Laboratory data

LiIO3 (hexagonal, Hill average of single-crystal elastic constants, 298 K) by measurement -> shear modulus 22.53 GPa
Ti by measurement -> shear modulus 39.3 GPa
Cd by measurement -> shear modulus 24.2 GPa
Al (isotropic aggregate, 293 K) by measurement -> shear modulus 26.2 GPa